Table 9. Energy gap of some solids
Material	Eg (eV)
LaZnPO	1.5
La3Ni4P4O2	0